{"formula": "BiB3O6 (d12)", "source": "experimental", "second-harmonic coefficient [pm/V]": 2.3}